## C (graphite, heat of atomization at 298 K, 298 K)
Measured results
cohesive energy: 718.4 kJ/mol

## Ag (sublimation enthalpy at 298 K, 298 K)
Measured results
cohesive energy: 284.2 kJ/mol

## Bi (atomisation enthalpy)
Measured results
cohesive energy: 207 kJ/mol

## Au (standard enthalpy of atomization)
Measured results
cohesive energy: 368.2 kJ/mol